Laboratory data

Q: What unit cell has been measured for Cs4Ba(PO3)6 (P31c)?
A: a = 11.55 Å, c = 9.11 Å.

Q: What unit cell has been measured for U (tetragonal)?
A: a = 10.61 Å, c = 5.64 Å.

Q: What unit cell has been measured for Al72.5Ni13.5Co14 (decagonal quasicrystal, type I superstructure, period along tenfold axis, rounded, along c)?
A: c = 8 Å.

Q: What unit cell has been measured for MnVO3 (orthorhombic perovskite, phase II, high-pressure phase, above 45 kbar)?
A: a = 5.11 Å, b = 5.26 Å, c = 7.39 Å.

Task: give the experimental result for Cs3V2Cl9 (hexagonal, K3W2Cl9-related).
Answer: unit cell a = 7.24 Å, c = 17.94 Å

Task: give the experimental result for Ga2HgS4 (I-4, CdGa2S4 type).
Answer: unit cell a = 5.51 Å, c = 10.24 Å

Q: What unit cell has been measured for Y0.1Mo0.05Er0.05Bi0.8O1.575 (Fm-3m, ceramic, δ (face-centred cubic), 298 K)?
A: a = 5.54 Å.

Task: give the experimental result for BaPbO3 (monoclinic).
Answer: unit cell a = 8.55 Å, b = 8.48 Å, c = 6.01 Å

Q: What unit cell has been measured for NpH2.15 (cubic, 300 K)?
A: a = 5.35 Å.

Q: What unit cell has been measured for Pb2Sb2S5 (Pbnm setting)?
A: a = 11.36 Å, b = 19.78 Å, c = 4.04 Å.

Task: give the experimental result for CoSn (hexagonal).
Answer: unit cell a = 5.28 Å, c = 4.26 Å

Task: give the experimental result for Ba3.87Sm9.42Ti18O54 (orthorhombic tungsten bronze-type).
Answer: unit cell a = 12.13 Å, b = 22.27 Å

Task: give the experimental result for TlClO4 (orthorhombic).
Answer: unit cell a = 9.44 Å, b = 5.89 Å, c = 7.51 Å

Task: give the experimental result for Li0.5Al2.5O4 (spinel).
Answer: unit cell a = 7.9 Å

Q: What unit cell has been measured for TaCo3 (α, f.c.c.)?
A: a = 3.65 Å.

Q: What unit cell has been measured for Ca2SnS4 (orthorhombic)?
A: b = 8.18 Å.

Task: give the experimental result for NH4V(HPO4)2 (β).
Answer: unit cell a = 5.2 Å, b = 8.74 Å, c = 14.4 Å

Q: What unit cell has been measured for GaTlSnS4 (α, monoclinic)?
A: a = 7.25 Å, b = 11.66 Å, c = 17.5 Å.

Task: give the experimental result for Gd (P63/mmc, hcp, 349 K).
Answer: unit cell a = 3.64 Å, c = 5.78 Å

Task: give the experimental result for GeTe (Fm-3m, NaCl type, 663 K).
Answer: unit cell a = 5.99 Å

Task: give the experimental result for K2SO4 (P63/mmc, α, 913 K).
Answer: unit cell a = 5.92 Å, c = 8.18 Å

Q: What unit cell has been measured for MgGa2O4 (Fd-3m, partly inverse spinel, inversion parameter 0.33)?
A: a = 8.28 Å.

Q: What unit cell has been measured for Be (hexagonal)?
A: a = 2.29 Å.

Task: give the experimental result for Cd(OH)1.6Cl0.4 (P-3m1, CdI2 type (C6)).
Answer: unit cell a = 3.59 Å, c = 5.01 Å

Task: give the experimental result for BaRu2Fe4O11 (P63/mmc).
Answer: unit cell a = 5.85 Å, c = 13.59 Å

Q: What unit cell has been measured for TiSe0.5Te1.5?
A: a = 3.7 Å, c = 6.42 Å.

Q: What unit cell has been measured for K2RbC60 (Fm-3m, fcc, cryolite structure)?
A: a = 14.3 Å.

Q: What unit cell has been measured for LiEr3GeS7 (hexagonal)?
A: a = 9.64 Å, c = 5.85 Å.

Q: What unit cell has been measured for CaSiO3 (parawollastonite, 298 K)?
A: a = 15.42 Å, b = 7.32 Å, c = 7.07 Å.

Q: What unit cell has been measured for SrZn5 (P6/mmm, D2d)?
A: a = 5.55 Å, c = 4.28 Å.

Task: give the experimental result for LiK2P3O9(H2O).
Answer: unit cell a = 8.67 Å, b = 14.5 Å, c = 7.63 Å

Task: give the experimental result for RuPS (arsenopyrite type, 298 K).
Answer: unit cell b = 5.77 Å